Values from experiment

NaSn3Pb15SbTe20 (polycrystal, cubic) | measured | band gap 0.16 eV